{"formula": "Al2O3", "source": "experimental", "electron affinity [eV]": 1.92}
{"formula": "InAs (zincblende, 300 K)", "source": "experimental", "electron affinity [eV]": 4.9}
{"formula": "Si", "source": "experimental", "electron affinity [eV]": 3.92}
{"formula": "Ga2O3 (β)", "source": "experimental", "electron affinity [eV]": 4}
{"formula": "SnTe (8e+20 carriers per cm³, from Al-Al2O3-SnTe junction)", "source": "experimental", "electron affinity [eV]": 4.2}
{"formula": "Cs2Te (film, fresh photocathode film, no external field)", "source": "experimental", "electron affinity [eV]": 0.2}
{"formula": "ZnO (film, n-type, measured in air)", "source": "experimental", "electron affinity [eV]": 4.58}
{"formula": "Ne (solid, from electron ground-state energy V0 relative to vacuum, 24 K)", "source": "experimental", "electron affinity [eV]": -1.1}